Measured properties

By experiment, one obtains for Er (P63/mmc, hcp, 298 K) a unit cell of a = 3.546 Å, c = 5.603 Å.
By experiment, one obtains for UHg2 (P6/mmm, AlB2 type) a unit cell of a = 4.976 Å, c = 3.218 Å.
By experiment, one obtains for AgGaSe2 a unit cell of a = 5.988 Å, c = 10.884 Å.
Measurements on Pr8Re12.62B12 (R-3m) yield a unit cell of a = 10.665 Å, c = 14.83 Å.
By experiment, one obtains for BaIrO3 (5H, synthesised at high pressure) a unit cell of a = 9.955 Å.
By experiment, one obtains for La0.9Eu0.05Y0.05(BO2)3 (powder, α, monoclinic) a unit cell of a = 7.941 Å, b = 8.152 Å, c = 6.467 Å.
By experiment, one obtains for HgGa2Se4 (I-4) a unit cell of c = 10.826 Å.
Measurements on Cu2ZnSnSe4 (I-42m, stannite, 300 K) yield a unit cell of a = 5.688 Å, c = 11.341 Å.
By experiment, one obtains for PbNpF6 (LaF3 type) a unit cell of a = 7.212 Å, c = 7.36 Å.
By experiment, one obtains for KPrGeSe4 (monoclinic) a unit cell of a = 6.828 Å, b = 7.011 Å, c = 8.987 Å.
Measurements on Y3Ga3Cr2O12 (Ia-3d, garnet) yield a unit cell of a = 12.271 Å.
By experiment, one obtains for Fe0.885S (pyrrhotite, defect niccolite type) a unit cell of a = 3.44 Å, c = 5.709 Å.
Measurements on NbS2 (R3m, rhombohedral) yield a unit cell of a = 3.33 Å, c = 17.891 Å.
By experiment, one obtains for Mg2GeO4 (forsterite type) a unit cell of a = 4.92 Å, b = 10.3 Å, c = 6.02 Å.
By experiment, one obtains for FeS2 (Pa-3, pyrite, natural crystal, trace As) a unit cell of a = 5.421 Å.
Measurements on Nd0.5Na0.5Al12O19 (P63/mmc, powder, magnetoplumbite) yield a unit cell of a = 5.563 Å, c = 21.91 Å.
By experiment, one obtains for Nb4Co2O (Fd-3m, eta (filled Ti2Ni type)) a unit cell of a = 11.6 Å.
By experiment, one obtains for Cs3Cu8Se6 a unit cell of a = 19.076 Å, b = 4.078 Å, c = 10.449 Å.
By experiment, one obtains for Cr0.8Nb0.07S (hexagonal Cr1-xS type, inclusion in steel, microprobe composition) a unit cell of a = 3.478 Å, c = 5.869 Å.
Measurements on LiVP2O7 yield a unit cell of a = 4.805 Å, b = 8.113 Å, c = 6.939 Å.
Measurements on K2GaAs2 (monoclinic) yield a unit cell of a = 10.476 Å, b = 14.393 Å, c = 8.884 Å.
By experiment, one obtains for Cd4HgS5 (orthorhombic) a unit cell of a = 12.566 Å, b = 7.255 Å, c = 10.752 Å.
Measurements on AlPb2TeO6Cl (backite) yield a unit cell of a = 5.044 Å, c = 9.421 Å.
By experiment, one obtains for PbUF6 (D0_6) a unit cell of a = 4.19 Å, c = 7.35 Å.